When Al6Fe (for Fe) is measured, the quadrupole splitting is 0.288 mm/s.
When FePO4(H2O)2 (phosphosiderite, Fe3+, doublet of 59% area, for Fe) is measured, the quadrupole splitting is 0.23 mm/s.
When Al7Cu2Fe (powder, tetragonal, minority phase in milled powder annealed at 623 C, for Fe) is measured, the quadrupole splitting is 0.16 mm/s.
When Li2Sn5 (2d site, for Sn, 298 K) is measured, the quadrupole splitting is 0.67 mm/s.
Researchers measured Ba(Sn2F5)2 (for Sn, 80 K) and found that its quadrupole splitting is 1.69 mm/s.
When FeCl2(H2O)2 (for Fe, 298 K) is measured, the quadrupole splitting is 2.28 mm/s.
Researchers measured FeSi2 (film, β, orthorhombic, second Fe site, negative sign in fit, for Fe) and found that its quadrupole splitting is 0.32 mm/s.
Researchers measured FeOOH (feroxyhite (δ'), magnetically split, larger-field sextet, for Fe, 4.2 K) and found that its quadrupole splitting is 0.17 mm/s.
Researchers measured FeOOH (powder, goethite, microcrystalline sample, magnetic sextet, printed with negative sign, for Fe, 78 K) and found that its quadrupole splitting is 0.24 mm/s.
Researchers measured Fe1.33Nb2.67Se10 (site A doublet, octahedral chain, for Fe, 300 K) and found that its quadrupole splitting is 1.021 mm/s.
Researchers measured Gd2O3 (C-type, 24d site, approximate, for Gd) and found that its quadrupole splitting is 6 mm/s.
When FeOOH (akaganeite, for Fe, 297 K) is measured, the quadrupole splitting is 0.5 mm/s.
When Fe2N (ε, for Fe) is measured, the quadrupole splitting is 0.27 mm/s.
When Fe2O3 (R-3c, hematite, antiferromagnetic state below Morin transition, positive sign, for Fe) is measured, the quadrupole splitting is 0.4 mm/s.
Researchers measured FeSiO3 (Pbca, orthoferrosilite, Fe2+ at M2 site, for Fe, 77 K) and found that its quadrupole splitting is 2.021 mm/s.
Researchers measured Mg1.75Fe0.25SiO4 (olivine, for Fe) and found that its quadrupole splitting is 3.02 mm/s.
Researchers measured Fe2O3 (hematite, magnetic sextet, printed negative; natural hematite in thermally altered shale, for Fe, 298 K) and found that its quadrupole splitting is 0.22 mm/s.
Researchers measured BaFe12O19 (hexaferrite, 4f2 site, for Fe, 80 K) and found that its quadrupole splitting is 0.23 mm/s.
Researchers measured Ca0.5La0.5FeO2.618 (powder, perovskite, octahedral Fe3+, S=5/2, 48.85 T component, negative sign, for Fe) and found that its quadrupole splitting is 0.09 mm/s.
Researchers measured Fe10.2N (austenite, Fe site with two nearest N atoms, for Fe) and found that its quadrupole splitting is 0.72 mm/s.
Researchers measured NpF3 (for Np, 4.2 K) and found that its quadrupole splitting is 0.55 mm/s.
When AgFe2S3 (argentopyrite, six-peak spectrum 1, for Fe, 300 K) is measured, the quadrupole splitting is 2.36 mm/s.
When NaFeO2 (alpha, for Fe) is measured, the quadrupole splitting is 0.42 mm/s.
Researchers measured FeSO4(H2O)7 (for Fe, 298 K) and found that its quadrupole splitting is 3.15 mm/s.
When NaSn(OH)3 (for Sn, 77 K) is measured, the quadrupole splitting is 2.29 mm/s.
When CsSnCl3 (for Sn, 77 K) is measured, the quadrupole splitting is 1.22 mm/s.
When FePO4 (Cmcm, ε, orthorhombic, CrVO4 type, metastable high-pressure phase, for Fe) is measured, the quadrupole splitting is 1.9 mm/s.
Researchers measured FeGa2O4 (Fd-3m, partly inverse spinel, Fe2+ on A sites, for Fe) and found that its quadrupole splitting is 1.2 mm/s.
When Li13Sn5 (1a site, for Sn, 298 K) is measured, the quadrupole splitting is 0.33 mm/s.
Researchers measured Fe0.958C0.042 (bct martensite, Fe second-nearest neighbour to C; zero within error, for Fe, 298 K) and found that its quadrupole splitting is 0.02 mm/s.
Researchers measured FeCrO3 (R-3c, polycrystal, corundum, quadrupole shift of magnetic sextet, for Fe, 300 K) and found that its quadrupole splitting is 0.23 mm/s.
When FePO4 (berlinite type, for Fe, 298 K) is measured, the quadrupole splitting is 0.62 mm/s.